Measured properties

## ZnS (powder, host absorption near 338 nm, Tm-doped phosphor, mixed wurtzite and sphalerite, photoluminescence excitation)
Lab-measured results
optical gap: 3.67 eV

## HfTiO4 (film, orthorhombic, as deposited, indirect allowed transition, XPS Hf:Ti 0.48:0.52, optical absorption)
Lab-measured results
optical gap: 3.42 eV